Measured properties

[measured] Ge (donor, for Au, 300 K): defect level below the conduction band = 0.62 eV
[measured] Si (donor, deep level, for O): defect level below the conduction band = 0.16 eV